Experiment gives AlCu (body-centred orthorhombic) a Young's modulus of 138 GPa.
Experiment gives NiTi (reaction phase in brazed joint) a Young's modulus of 117.9 GPa.
Experiment gives Ni (commercially pure nickel (Ni 200), 299 K) a Young's modulus of 205 GPa.
Experiment gives Al2O3 (ceramic, sintered, 293 K) a Young's modulus of 350 GPa.